Experiments find that NaNO3 (soda niter, 298 K) has a density of 2.26 g/cm³.

Experiments find that Ho2O3 has a density of 8.35 g/cm³.

Experiment gives SiO2 (amorphous, fused quartz) a density of 2.19 g/cm³.

Experiments find that HgS (cinnabar, natural mineral) has a density of 8.1 g/cm³.

Experiments find that KAlSi2O6 (leucite) has a density of 2.47 g/cm³.

Experiments find that Ca(ClO3)2(H2O)2 (293 K) has a density of 2.71 g/cm³.

Experiment gives Ca3Cr2Si3O12 (Ia-3d, uvarovite (garnet), printed as specific gravity) a density of 3.8 g/cm³.

Experiments find that HFe(SO4)2(H2O)4 (Pnma, rhomboclase, calculated from X-ray cell) has a density of 2.206 g/cm³.

Experiments find that PuC2 (tetragonal) has a density of 10.88 g/cm³.

Experiments find that Co0.6Cd0.4Fe2O4 (Fd-3m, ceramic, cubic spinel, 298 K) has a density of 5.67 g/cm³.

Experiments find that Pb5Fe2(VO4)2O4 (P21/m, heyite, from X-ray cell) has a density of 6.284 g/cm³.

Experiment gives Ag2CdGeS4 (Pna21, orthorhombic, Pna2_1) a density of 4.827 g/cm³.